Experimental results

When Si is measured, the breakdown field is 0.29 MV/cm.

Researchers measured KI (d.c., 298 K) and found that its breakdown field is 0.57 MV/cm.